- GaAs (F-43m, zincblende, 300 K): Debye temperature (experimental) 376 K
- ZrV2 (Laves): Debye temperature (experimental) 219 K
- C (Fd-3m, diamond, natural type IIA, 273 to 1100 K): Debye temperature (experimental) 1860 K
- Bi (calorimetric): Debye temperature (experimental) 120.4 K
- Cu (fitted to room-temperature data, calorimetric, 298 K): Debye temperature (experimental) 315 K
- Bi6Cu2Se3.4Cl0.6O6 (polycrystal, elastic): Debye temperature (experimental) 210 K
- Ba8Ga16Si30 (type-I clathrate, calorimetric): Debye temperature (experimental) 430 K
- CdF2: Debye temperature (experimental) 328 K
- U (powder, β, tetragonal): Debye temperature (experimental) 270 K
- Cu (Debye fit where heat capacity is half the Dulong-Petit value, calorimetric): Debye temperature (experimental) 315 K
- Ag (fitted where Cv is about half the Dulong-Petit value, calorimetric): Debye temperature (experimental) 215 K
- TiO2 (tetragonal): Debye temperature (experimental) 760 K
- Al (extrapolated to 0 K, calorimetric, 0 K): Debye temperature (experimental) 408 K
- GaAs: Debye temperature (experimental) 350 K
- BeO (from low-temperature specific heat, calorimetric): Debye temperature (experimental) 1200 K
- ZnSe (F-43m, zinc blende, 298 K): Debye temperature (experimental) 339 K
- BN (for T near half the Debye temperature, calorimetric): Debye temperature (experimental) 600 K
- MoB (calorimetric): Debye temperature (experimental) 553 K
- Nb (Im-3m, bcc, calorimetric, 293 K): Debye temperature (experimental) 250 K
- PbMoO4 (I41/a, elastic): Debye temperature (experimental) 190 K
- FeCl3 (calorimetric): Debye temperature (experimental) 360 K
- Tb (effective value at T near half the Debye temperature, calorimetric): Debye temperature (experimental) 175 K
- NaCl (Fm-3m, rock salt, Hill average from single-crystal constants, elastic, 300 K): Debye temperature (experimental) 302 K
- PbSe (Fm-3m, cubic NaCl, 3-D Debye fit to heat capacity, 50 K to room temperature, calorimetric): Debye temperature (experimental) 150 K